Reported measurements

Researchers measured InN and found that its unit cell is a = 3.548 Å, c = 5.703 Å.
Researchers measured Ni3Nb (δ, orthorhombic) and found that its unit cell is a = 5.106 Å, b = 4.251 Å, c = 4.556 Å.